Reported measurements

| formula | saturation magnetostriction [10⁻⁶], measured |
|---|---|
| Ni (along [111], 298 K) | -22.6 |
| Li0.5Ga1.4Fe1.1O4 (spinel, along [100]) | -12.3 |
| Mn0.95Fe2.05O4 (spinel, along [111], 298 K) | 5 |
| Fe73Nb10B17 (amorphous, melt-spun metallic glass, 298 K) | 4 |
| Fe0.105Ni0.895 (polycrystal, at 1050 Oe) | -15 |
| GdFe2 (Fd-3m, polycrystal, MgCu2 type, 298 K) | 30 |
| Fe56Co7Ni7Zr8Nb2B20 (amorphous, bulk metallic glass, annealed 300 s at 800 K) | 13 |
| Ni0.386Fe0.614 (cooled at 1.2 C/h, more nearly ordered, along [111], 298 K) | 27.4 |
| Co0.199Ni0.801 (polycrystal) | -21 |
| Ni0.813Fe0.187 | 0 |
| Co66Fe5Cr9Si5B15 (amorphous) | 0 |
| Ni78.8Co0.3Mn19.7 (polycrystal, slowly cooled, ordered, 290 K) | 1.3 |
| Mn0.98Fe1.86O4 (Fd-3m, spinel, along [111]) | -1 |
| MgFe2O4 (along [111], 298 K) | 2 |
| Ni0.8Fe2.2O4 (Fd-3m, spinel, along [111], 293 K) | -4 |
| Ni (along [100]) | -63.7 |